Ce7Ni3
Band gap: 0 eV

thallium(I) chloride
Band gap: 3.2 eV